Task: give the experimental result for Li (Im-3m, bcc, from stiffness constants, along [100]).
Answer: Poisson's ratio 0.46

Q: What Poisson's ratio has been measured for Al2O3 (ceramic, hot-pressed)?
A: 0.27.

Task: give the experimental result for Pu (298 K).
Answer: Poisson's ratio 0.21

Q: What Poisson's ratio has been measured for SiC (ceramic, hot-pressed, typical value)?
A: 0.17.

Q: What Poisson's ratio has been measured for Mo (300 K)?
A: 0.324.

Task: give the experimental result for BaF2 (Hill average of single-crystal elastic constants, 298 K).
Answer: Poisson's ratio 0.309

Q: What Poisson's ratio has been measured for TiC?
A: 0.19.

Task: give the experimental result for Nd2SrAl2O7.
Answer: Poisson's ratio 0.199

Q: What Poisson's ratio has been measured for NaCl (isotropic-solid value)?
A: 0.248.

Task: give the experimental result for SrF2 (Fm-3m, fluorite, Hill average of single-crystal constants, 295 K).
Answer: Poisson's ratio 0.29

Task: give the experimental result for Gd (α, 298 K).
Answer: Poisson's ratio 0.259

Task: give the experimental result for Be (polycrystal, grades I-70-H and I-220-H, 298 K).
Answer: Poisson's ratio 0.043

Task: give the experimental result for NaF.
Answer: Poisson's ratio 0.2

Task: give the experimental result for Zn (polycrystal, pure, soft, cast, 296 K).
Answer: Poisson's ratio 0.25

Q: What Poisson's ratio has been measured for Au (polycrystal, drawn rod)?
A: 0.42.

Task: give the experimental result for PbS (galena).
Answer: Poisson's ratio 0.28

Q: What Poisson's ratio has been measured for KAl2(AlSi3O10)(OH)2 (muscovite)?
A: 0.25.

Q: What Poisson's ratio has been measured for Si (in (100) plane)?
A: 0.27.

Task: give the experimental result for Pb (approximate value).
Answer: Poisson's ratio 0.42

Task: give the experimental result for SmS (Fm-3m, NaCl type, along [111]).
Answer: Poisson's ratio 0.273

Q: What Poisson's ratio has been measured for MgO(Al2O3)2.61 (Fd-3m, spinel, Hill average from single-crystal elastic constants, 298 K)?
A: 0.26.

Task: give the experimental result for MgAl2O4 (polycrystal, cubic, 293 K).
Answer: Poisson's ratio 0.268

Task: give the experimental result for Cu (polycrystal).
Answer: Poisson's ratio 0.348

Task: give the experimental result for Ir (from cubic elastic compliances, -s12/s11, along [100]).
Answer: Poisson's ratio 0.3

Q: What Poisson's ratio has been measured for (ZrO2)0.97(Y2O3)0.03 (ceramic, sintered, 3 mol% Y2O3, 298 K)?
A: 0.31.

Task: give the experimental result for Al2O3 (ceramic, 99% purity, sintered, about 96% dense).
Answer: Poisson's ratio 0.22

Q: What Poisson's ratio has been measured for Mg2SiO4 (Pnma, forsterite)?
A: 0.24.

Q: What Poisson's ratio has been measured for YbB6 (from elastic constants, c12/(c11+c12), along [100], 200 K)?
A: 0.195.

Q: What Poisson's ratio has been measured for ZnSe (CVD, Raytheon Raytran)?
A: 0.28.

Q: What Poisson's ratio has been measured for Er (298 K)?
A: 0.237.

Q: What Poisson's ratio has been measured for Al?
A: 0.345.

Q: What Poisson's ratio has been measured for Ni (Fm-3m, polycrystal, fcc, derived from measured elastic moduli)?
A: 0.32.